As measured, MnFe2O4 (along [111], 300 K) is found to have a saturation magnetostriction of 5 10⁻⁶. Mn0.40Fe2.60O4 (along [111], 293 K) was studied experimentally, and its saturation magnetostriction equals 63 10⁻⁶. As measured, Y2Fe14B (300 K) is found to have a saturation magnetostriction of 23 10⁻⁶. As measured, Ti0.10Fe2.90O4 (along [100], 293 K) is found to have a saturation magnetostriction of 4 10⁻⁶. As measured, CoFe2O4 (Fd-3m, ceramic, spinel, no compressive prestress, not field annealed) is found to have a saturation magnetostriction of -200 10⁻⁶. Fe18.5Ni78.5Cr3 (polycrystal) was studied experimentally, and its saturation magnetostriction equals 3 10⁻⁶. As measured, Mn0.6Fe2.4O4 (spinel, along [111], 293 K) is found to have a saturation magnetostriction of 45 10⁻⁶. Sm0.65Dy0.35Fe2 (Fd-3m, MgCu2 type, along [111], 298 K) was studied experimentally, and its saturation magnetostriction equals -1430 10⁻⁶. As measured, Y3Fe4.52Sc0.48O12 (along [111], 300 K) is found to have a saturation magnetostriction of -1.4 10⁻⁶. As measured, Ni80Pd20 (polycrystal, 90 K) is found to have a saturation magnetostriction of -45 10⁻⁶. FeCo (Im-3m, bcc, along [100]) was studied experimentally, and its saturation magnetostriction equals 150 10⁻⁶. Ni85.1Co0.5Fe10.1W3.9 (polycrystal, 290 K) was studied experimentally, and its saturation magnetostriction equals -2.2 10⁻⁶. Y3Fe4.52Sc0.48O12 (garnet, along [111], 77 K) was studied experimentally, and its saturation magnetostriction equals -3.2 10⁻⁶. Fe78B13Si9 (amorphous) was studied experimentally, and its saturation magnetostriction equals 27 10⁻⁶. Fe76Ru2Si6B16 (amorphous, melt-quenched ribbon, 298 K) was studied experimentally, and its saturation magnetostriction equals 32.1 10⁻⁶. As measured, Li0.5Fe2.5O4 (along [100]) is found to have a saturation magnetostriction of -24 10⁻⁶.